Measured properties

compound & method & unit cell \\
\hline
Pb10(GeO4)3(SO4)3F2 (hexagonal) & experiment & a = 10.032 Å, c = 7.45 Å \\
Mn3(PO4)(BO3)(H2O)3 (seamanite) & experiment & a = 7.83 Å, b = 15.14 Å, c = 6.71 Å \\